Values from experiment

[measured] LiF: formation enthalpy = -612.96 kJ/mol
[measured] Ag2FeSnS4 (298 K): formation enthalpy = -330.18 kJ/mol
[measured] CoAl (Pm-3m, B2): formation enthalpy = -108.4 kJ/mol
[measured] CaSO4(H2O)0.5 (β, 298 K): formation enthalpy = -1574.6 kJ/mol